[lab-measured] Cu0.55Ni0.45 (polycrystal, cube-textured tape annealed at 1000 C, HV0.2): Vickers hardness = 76.5 kgf/mm²
[lab-measured] PuNi2 (Fd-3m, Cu2Mg type): Vickers hardness = 580 kgf/mm²
[lab-measured] Mn: Vickers hardness = 345 kgf/mm²
[lab-measured] WC: Vickers hardness = 1780 kgf/mm²
[lab-measured] SiO2 (quartz, approximate, rounded value): Vickers hardness = 1300 kgf/mm²
[lab-measured] Fe80B15Si5 (amorphous, approximate value): Vickers hardness = 1000 kgf/mm²
[lab-measured] WC (simple hexagonal, microhardness, 50 g load): Vickers hardness = 1730 kgf/mm²
[lab-measured] Pt0.678Rh0.322 (annealed, 298 K): Vickers hardness = 120 kgf/mm²
[lab-measured] Pu (α, simple monoclinic): Vickers hardness = 295 kgf/mm²
[lab-measured] TiC0.94: Vickers hardness = 3230 kgf/mm²
[lab-measured] TiC (Fm-3m, NaCl type, load 30 kgf): Vickers hardness = 3200 kgf/mm²
[lab-measured] Mg (polycrystal, hot-extruded, longitudinal, >99.9% purity): Vickers hardness = 40.1 kgf/mm²
[lab-measured] ZrO2 (martensite, approximate value): Vickers hardness = 1000 kgf/mm²
[lab-measured] Ti (polycrystal, commercially pure, as made by laser powder deposition): Vickers hardness = 260 kgf/mm²
[lab-measured] MgO (ceramic): Vickers hardness = 920 kgf/mm²
[lab-measured] USn0.2Ni4.8 (microhardness): Vickers hardness = 568 kgf/mm²